composition & method & formation enthalpy [kJ/mol] \\
\hline
Fe(OH)3 (298 K) & experiment & -823 \\
C (Fd-3m, diamond, 298 K) & experiment & 1.895 \\
Cu2S (298 K) & experiment & -82 \\
CsO2 (tetragonal, 298 K) & experiment & -286.2 \\
Hf0.37H0.63 & experiment & -42 \\
KH2AsO4 (I-42d, tetragonal, 298 K) & experiment & -1136 \\
AuSn2 (ε, orthorhombic) & experiment & -42.5 \\
NaF (298.15 K) & experiment & -573.65 \\
ZrTiO4 (298 K) & experiment & -2024.1 \\
Al(OH)3 (microcrystalline, 298 K) & experiment & -1265.3 \\
CuCN (298 K) & experiment & 96.2 \\
LaBr3 (hexagonal, 298 K) & experiment & -844.7 \\